Experiments find that Ni45Co5Mn36In14 (austenite, austenitic phase, above martensitic transformation near 275-295 K) has a Curie temperature of 388 K.